compound & method & formation enthalpy [kJ/mol] \\
\hline
Er2(SeO3)3(H2O)8 (amorphous, amorphous precipitate, re-evaluated data, 298.15 K) & experiment & -5176 \\